| formula | electron mobility [cm²/(V s)], measured |
|---|---|
| ZnO (film, 4.1e+18 carriers per cm³, n-type, PLD film on sapphire, deposited at 450 C, in the basal plane, Hall, 300 K) | 20 |